YLiF4 (scheelite type) | lab-measured | unit cell a = 5.175 Å, c = 10.74 Å
CsNdO2 (P-6m2, powder, β-RbScO2 type) | lab-measured | unit cell a = 3.67 Å, c = 13.72 Å
Pb4Cu(SO4)2(OH)6 (chenite) | lab-measured | unit cell a = 5.791 Å, b = 7.94 Å, c = 7.976 Å
La0.9Sr0.1Ga0.8Ni0.2O3 (ceramic, hexagonal distorted perovskite, LaNiO3 type) | lab-measured | unit cell a = 5.507 Å
CaNdCoO4 (I4/mmm, K2NiF4 type) | lab-measured | unit cell a = 3.738 Å, c = 11.917 Å
K1.25Pb3.5Bi7.25Se15 | lab-measured | unit cell a = 17.448 Å, b = 4.196 Å, c = 21.695 Å
Co7Mo6 (μ hR13) | lab-measured | unit cell a = 4.77 Å
TiSe2 (P-3m1, powder, 1T) | lab-measured | unit cell a = 3.536 Å, c = 6.021 Å
Cs2LiBi(NO2)6 | lab-measured | unit cell a = 10.94 Å
Cs2(AuI2)(AuI4) (I4/mmm, powder, tetragonal distorted perovskite) | lab-measured | unit cell a = 8.284 Å, c = 12.092 Å
BaCl2 (Fm-3m, fluorite) | lab-measured | unit cell a = 7.311 Å
Na2B4O7(H2O)10 (borax) | lab-measured | unit cell a = 11.858 Å, b = 10.674 Å, c = 12.197 Å
LaBO3 (aragonite type) | lab-measured | unit cell a = 5.1 Å, b = 8.22 Å, c = 5.83 Å
Mg(PO2Cl2)2(POCl3)2 | lab-measured | unit cell a = 11.21 Å, b = 10.97 Å, c = 9.75 Å
Ba(Er0.67W0.33)O3 ((NH4)3FeF6 type) | lab-measured | unit cell a = 8.386 Å
Li2Se (Fm-3m, anti-fluorite, 298 K) | lab-measured | unit cell a = 6.001 Å